Values from experiment

According to lab measurements, C0.8H0.2 (amorphous, film, a-C:H, 84% sp3, Tauc extrapolation) has an optical gap of 1.6 eV.
In the laboratory, C60 (solid C60 (fullerite), optical absorption) shows an optical gap of 1.7 eV.